Energy gap
- BaNi₂As₂: 0 eV
- UAs: 0 eV